- FeSO4(H2O)7 (at 589 nm, melanterite, single mean value for anisotropic crystal): refractive index (lab-measured) 1.48
- HKMg2B12O21(H2O)9 (at 589 nm, kaliborite, least principal value): refractive index (lab-measured) 1.508
- Al2SiO5 (at 589 nm, sillimanite, greatest principal value): refractive index (lab-measured) 1.6818
- BaTiSi3O9 (P-6c2, at 589 nm, benitoite, in the basal plane): refractive index (lab-measured) 1.757
- (NH4)2Fe(SO4)2(H2O)6 (at 589 nm, monoclinic, least principal value, 298 K): refractive index (lab-measured) 1.487
- SiO2 (amorphous, film, at 632.8 nm, LPCVD from diethylsilane, slightly oxygen rich, contains hydrogen, 298 K): refractive index (lab-measured) 1.46
- Na3Mg(CO3)2Cl (at 589 nm): refractive index (lab-measured) 1.514
- Ni (at 580 nm, bulk sample): refractive index (lab-measured) 1.983
- Mg2B8O14(H2O)5 (at 589 nm, halurgite, greatest principal value): refractive index (lab-measured) 1.572
- Te (at 4300 nm, in the basal plane): refractive index (lab-measured) 4.93
- Al2O3 (R-3c, at 589 nm, corundum, ruby, 298 K): refractive index (lab-measured) 1.76
- SiO2 (amorphous, fused silica, over 0.5 to 0.7 um): refractive index (lab-measured) 1.46
- K2SO4 (at 486 nm, orthorhombic, greatest principal value): refractive index (lab-measured) 1.5029
- NaAlSi2O6(H2O) (at 589 nm, analcite): refractive index (lab-measured) 1.4848
- ZnS (at 546 nm, cubic (-43m)): refractive index (lab-measured) 2.384
- LiAlSi2O6 (at 589 nm, spodumene): refractive index (lab-measured) 1.66
- SrTiO3 (at 643.847 nm, cubic): refractive index (lab-measured) 2.3837
- Ca2Mg5Si8O22(OH)2 (C2/m, at 589 nm, tremolite, middle principal value): refractive index (lab-measured) 1.6233
- FeAl(PO4)(OH)2(H2O) (Aea2, at 589 nm, childrenite, greatest principal value): refractive index (lab-measured) 1.691
- Na2WO4(H2O)2 (at 589 nm, greatest principal value): refractive index (lab-measured) 1.565
- SiO2 (amorphous, at 1529.52 nm, fused silica, 299 K): refractive index (lab-measured) 1.4444
- MgCO3 (at 589 nm, magnesite, in the basal plane): refractive index (lab-measured) 1.71
- Al2SiO5 (kyanite, single value for birefringent gem): refractive index (lab-measured) 1.72
- Mn2SiO4 (Pnma, at 589 nm, tephroite, least principal value): refractive index (lab-measured) 1.785